Si ((111) face, n-type, epitaxial type-A orientation, with NiSi2) | measured | Schottky barrier for electrons 0.65 eV
Si ((111) face, type-B interface, laterally homogeneous, with NiSi2) | measured | Schottky barrier for electrons 0.79 eV
Si ((001) face, n-type, centre of Gaussian barrier distribution, standard deviation 0.014 eV, with Au) | measured | Schottky barrier for electrons 0.82 eV
SiC (n-type; average where reported values spread, with Co, 300 K) | measured | Schottky barrier for electrons 1.4 eV
SiC (P63mc, 4H, as-deposited contact, zero-bias apparent barrier, with IrO2, 298 K) | measured | Schottky barrier for electrons 1.64 eV
Si ((111) face, epitaxial NiSi2, lower-barrier one of two variants rotated 180° (type A/B), with NiSi2, 298 K) | measured | Schottky barrier for electrons 0.64 eV
SiC (4H, diode labelled 700 C, ideality factor 1.23, with Ti) | measured | Schottky barrier for electrons 1.19 eV
Si ((111) face, (1x1) interface, laterally homogeneous, with Al) | measured | Schottky barrier for electrons 0.76 eV